Laboratory data

formula	superconducting temperature (measured) [K]
Ti (approximate)	0.38
LaNiAsO (P4/nmm, ZrCuSiAs type)	3
Mo0.85Nb0.15B2.5 (P6/mmm, AlB2 type)	8.5
ErBa2Cu3O7 (ceramic, orthorhombic, oxygen content not determined, O7 nominal)	90
Nb3Sn0.85Bi0.15 (Pm-3n, A15)	18
Al (undistorted lattice)	1.2
Bi2Sr2CaCu2O8 (Bi-2212, as-grown, oxygen content not determined)	85
Bi2Sr1.2La0.8CuO6 (underdoped, p about 0.11)	11
Tl2Ba2Ca2Cu3O10 (maximum Tc, optimal doping)	125
MoIr (atomically ordered)	8.8
Mo0.5Re0.5	13
Bi2Sr2Ca0.9Y0.1Cu2O8.23 (orthorhombic)	90
CeFeAsO0.75H0.25 (P4/nmm, ZrCuSiAs type)	48
AuBa2Ca2Cu3O9 (orthorhombic)	30
BaPb0.7Bi0.3O3 (distorted perovskite, maximum of the solid solution, composition approximate)	13
Tl2Ba2Ca2Cu3O10 (ceramic, 2223, zero resistance)	119